Values from experiment

formula, source, shear modulus [GPa]
Fe (220 K), lab-measured, 85
TiB2 (ceramic), lab-measured, 249